Laboratory data

Y0.05Pr1.95O3 (P-3m1, powder, A-type trigonal, shortest, mixed Y/Pr cation site, for Y/Pr-O, 298 K) was studied experimentally, and its bond length equals 2.3102 Å.